## VOBr (Pmmn, FeOCl type, 78 to 300 K)
Experimental results
volume thermal expansion coefficient: 30 10⁻⁶/K

## PbS (Fm-3m, galena, 287 to 321 K)
Experimental results
volume thermal expansion coefficient: 68 10⁻⁶/K

## Se (amorphous, glassy state near Tg, 304 K)
Experimental results
volume thermal expansion coefficient: 170 10⁻⁶/K

## LiF
Experimental results
volume thermal expansion coefficient: 98 10⁻⁶/K